Band gap
- CsZnPrTe₃: 2.12 eV
- Pr: 0 eV